formula	activation energy of diffusion (measured) [kcal/mol]
Cu (polycrystal, for Ni, 1133 to 1343 K)	55.3
Li (polycrystal, purity listed as 92.5%, for Cd, 353 to 447 K)	16.05
Ca5(PO4)3F (fluorapatite, chemical diffusion from silicate melt, mean of directions, for Sr, 1173 to 1523 K)	100
Hf (polycrystal, β, contains 2.7% Zr, for Hf, 2058 to 2433 K)	43.8